Reported measurements

formula	melting point (measured) [K]
SnF2	488.2